Researchers measured UCl4(NH3)6 and found that its formation enthalpy is -1724 kJ/mol. Researchers measured TlSe (tetragonal, 298 K) and found that its formation enthalpy is -61.1 kJ/mol. When NiSi (298 K) is measured, the formation enthalpy is -85.3 kJ/mol. Researchers measured CaSe (298.15 K) and found that its formation enthalpy is -414.4 kJ/mol. When MgTi2O5 (298 K) is measured, the formation enthalpy is -2509.3 kJ/mol. When CaMg2 (P63/mmc, MgZn2 type (C14), 298 K) is measured, the formation enthalpy is -40.2 kJ/mol. Researchers measured DyAlO3 (perovskite, 298 K) and found that its formation enthalpy is -1794.6 kJ/mol. Researchers measured Mo2S3 (P21/m, 298 K) and found that its formation enthalpy is -427 kJ/mol. When LaNi2Cu3 (298 K) is measured, the formation enthalpy is -107.5 kJ/mol. When K2SO3 (298.15 K) is measured, the formation enthalpy is -1126.8 kJ/mol. When Mg2C3 (298 K) is measured, the formation enthalpy is 80 kJ/mol. When KH (Fm-3m, B1, 298 K) is measured, the formation enthalpy is -57.82 kJ/mol. Researchers measured Ba2SiO4 (298 K) and found that its formation enthalpy is -2284.9 kJ/mol. Researchers measured Li2O (298 K) and found that its formation enthalpy is -596 kJ/mol. Researchers measured KN(NO2)2 and found that its formation enthalpy is -250 kJ/mol. When Al2SiO5 (Pnnm, andalusite, 298 K) is measured, the formation enthalpy is -2589.7 kJ/mol.